Experimental results

Na2SO4 (orthorhombic Pnna, high-temperature phase, above 177 C) by measurement -> unit cell a = 5.59 Å, b = 8.93 Å, c = 6.98 Å
MoOCl3 (monoclinic) by measurement -> unit cell a = 5.73 Å, b = 13.34 Å, c = 6.03 Å
PuO2 (298 K) by measurement -> unit cell a = 5.4 Å
Ge38P8Br8 (P-43n, type I clathrate) by measurement -> unit cell a = 10.41 Å
Na7V4(PO4)(P2O7)4 (P-421c) by measurement -> unit cell a = 14.21 Å, c = 6.34 Å
Al3Ti (I4/mmm, D0_22) by measurement -> unit cell a = 3.85 Å, c = 8.59 Å
RbTiOPO4 by measurement -> unit cell b = 6.5 Å
MoN1.17 (Fm-3m, film, B1, epitaxial on ferrite, excess nitrogen) by measurement -> unit cell a = 4.24 Å
Si0.25Ge0.75 (Fd-3m, diamond, 298 K) by measurement -> unit cell a = 5.6 Å
Tb2O3 (Ia-3, D5_3 (bixbyite type)) by measurement -> unit cell a = 10.72 Å
Pt12Si5 (I4/m, β, Ni12P5 type) by measurement -> unit cell a = 9.61 Å, c = 5.54 Å
Sc2Te3 (hR6.7) by measurement -> unit cell a = 4.11 Å, c = 40.59 Å
Ta2P (Ta2P type, oP36) by measurement -> unit cell a = 14.42 Å, b = 11.55 Å, c = 3.4 Å
BaTiO3 (orthorhombic, phase stable -80 to 0 C) by measurement -> unit cell a = 5.68 Å, b = 5.67 Å, c = 3.99 Å
Nd6CdGe2S14 (polycrystal) by measurement -> unit cell a = 10.06 Å, c = 5.7 Å
B4C (R-3m, powder, 293 K) by measurement -> unit cell a = 5.59 Å
PuAl3 (hexagonal) by measurement -> unit cell a = 6.1 Å, c = 14.47 Å
Na5Ti3F14 (P4/mnc, chiolite type) by measurement -> unit cell a = 7.5 Å, c = 10.29 Å
K3UF8 (Fm-3m, fcc) by measurement -> unit cell a = 9.2 Å
Zn2TiO4 (Fd-3m, spinel) by measurement -> unit cell a = 8.47 Å
Ca2MnO3.5 by measurement -> unit cell a = 5.3 Å, b = 10.05 Å, c = 12.24 Å
Sc2TeO6 (hexagonal) by measurement -> unit cell a = 8.74 Å, c = 4.8 Å
Tl0.3MoO3 (blue bronze) by measurement -> unit cell c = 10.07 Å
AgCd by measurement -> unit cell a = 3.02 Å, c = 4.89 Å